Reported measurements

composition	breakdown field (measured) [MV/cm]
SiO2 (amorphous, film, CVD from SiCl2H2 + N2O at 900 C)	10
Al2O3 (film, 25 nm thick film, 298 K)	8.2
GaN (n-type)	3
SiC (ceramic)	0.154
BeO (ceramic)	0.15
RbBr (optical-frequency field of CO2 laser, not d.c.)	0.78
Si (at 10600 nm, laser-induced, optical field)	0.75
SiO (film, evaporated)	2